Reported measurements

Nd (4p1/2, for Nd) by measurement -> core-level binding energy 244 eV